[experimental] Ge (at 2480 nm): reflectance = 36.7 %
[experimental] Co0.54Al0.46 (Pm-3m, at 590 nm, CsCl structure, polished and annealed, hemispherical collection, 298 K): reflectance = 47.7 %
[experimental] Bi2Te3 (at 662 nm, tellurobismuthite): reflectance = 64.6 %
[experimental] SiO2 (quartz, white-light average, not a single wavelength): reflectance = 5 %
[experimental] Fe2O3 (at 546 nm, maghemite, 298 K): reflectance = 24.4 %
[experimental] Ni (film, at 2000 nm, normal incidence, mirror coating): reflectance = 79 %
[experimental] NiAsS (gersdorffite, white light (3050 K source), relative to pyrite 54.5%, 298 K): reflectance = 47.5 %
[experimental] MnS (Fm-3m, at 580 nm, alabandite): reflectance = 22 %
[experimental] ZrO2 (at 20500 nm, reststrahlen peak maximum, 298 K): reflectance = 78 %
[experimental] CuSe (klockmannite, red light, polished section, in the basal plane): reflectance = 10 %
[experimental] PbSe (at 45000 nm, free-carrier reflection minimum, wavelength approximate): reflectance = 11 %
[experimental] NiAs2 (Pnnm, polycrystal, at 600 nm, rammelsbergite, mean, unpolarised, in air): reflectance = 57.3 %
[experimental] Ag (film, at 385 nm, chemically deposited): reflectance = 81.4 %
[experimental] Rh (film, at 410 nm, freshly deposited film, 298 K): reflectance = 77.9 %
[experimental] Ag2S (P21/c, at 625 nm, acanthite, in air, unpolarised, mean over natural polished samples): reflectance = 26.9 %
[experimental] Ag4SeS (P212121, at 540 nm, aguilarite): reflectance = 31.9 %
[experimental] CuSe (P63/mmc, at 700 nm, klockmannite, R1, lower of the anisotropic pair): reflectance = 18.8 %
[experimental] As4S5 (at 600 nm, uzonite, R1, polished section): reflectance = 19.7 %
[experimental] Pd2Sn (Pnma, at 580 nm, paolovite, R1 polarisation, natural mineral): reflectance = 50.9 %
[experimental] Fe1.5Cr0.2 (Pm-3m, at 580 nm, chromferide): reflectance = 56.9 %
[experimental] VS4 (C2/c, at 700 nm, patronite, R2, maximum of anisotropic section): reflectance = 31 %
[experimental] Rh (film, at 220 nm, fresh vacuum-deposited surface): reflectance = 58.5 %
[experimental] Cu6TlSe4 (at 400 nm, sabatierite, R2 of anisotropic section): reflectance = 32.1 %
[experimental] CuNiSbS3 (P212121, at 580 nm, lapieite, R2, polished section): reflectance = 36.7 %